Experimental results

ZrSiO4 (I41/amd, at 589 nm, zircon, high and medium property gem zircon, in the basal plane) by measurement -> refractive index 1.925
K2ThF6 (at 589 nm, least principal value) by measurement -> refractive index 1.463
Ta2O5 (film, average index) by measurement -> refractive index 2.15
ZrSiO4 (amorphous, at 589 nm, low zircon, metamict natural mineral) by measurement -> refractive index 1.8
HIO3 (at 600 nm, α, middle principal value) by measurement -> refractive index 1.9665
Cr (at 589 nm) by measurement -> refractive index 3.59
Mg2(CO3)(OH)2(H2O)3 (C2/m, at 589 nm, artinite, greatest principal value) by measurement -> refractive index 1.557
LiF (Fm-3m, at 589 nm) by measurement -> refractive index 1.3943
KB5O8(H2O)4 (at 234.5 nm, along b, 298 K) by measurement -> refractive index 1.493
C (Fd-3m, diamond, mean over infrared useful range) by measurement -> refractive index 2.4
MgF2 (at 340 nm, least principal value) by measurement -> refractive index 1.39
Mg(AsO3OH)(H2O)4 (Pbca, at 589 nm, brassite, least principal value) by measurement -> refractive index 1.531
ZnS (at 633 nm, α, along c) by measurement -> refractive index 2.351
CaF2 (Fm-3m, at 185.2 nm, fluorite, 291 K) by measurement -> refractive index 1.5099
Pb2(SO4)O (at 589 nm, lanarkite, least principal value) by measurement -> refractive index 1.928
GaP by measurement -> refractive index 3.452